| compound | refractive index, lab-measured |
|---|---|
| Na2Mg6Si8O22F2 (at 589 nm, NaMg-fluorrichterite (amphibole), greatest principal value) | 1.596 |
| KH2PO4 (at 213.856 nm, relative to air, in the basal plane, 298 K) | 1.6018 |
| Ge (at 8000 nm) | 4.01 |
| Ca2Mg5Si8O22(OH)2 (at 589 nm, tremolite, single listed index) | 1.616 |
| Eu3SiO5 (at 589 nm, in the basal plane) | 1.87 |
| Ba(BO2)2 (at 589 nm, middle principal value) | 1.676 |
| CuSO4 (at 589 nm, orthorhombic, greatest principal value) | 1.739 |
| Na12Ca3Fe2(Si6O18)2 (Pnnm, at 589 nm, imandrite, greatest principal value) | 1.612 |
| Al2(SO4)3(H2O)18 (at 589 nm, greatest principal value, 293 K) | 1.483 |
| LiNb0.08Ta0.92O3 (at 1060 nm, along c, 293 K) | 2.1422 |
| Ca3Cr2(SiO4)3 (at 589 nm, uvarovite garnet) | 1.85 |
| MgF2 (at 1050 nm, along c) | 1.385 |